Laboratory data

By experiment, one obtains for Ti0.615V0.385 (β, derived from measured elastic constants by VRH averaging, elastic) a Debye temperature of 340 K. Measurements on Pt (calorimetric) yield a Debye temperature of 234 K.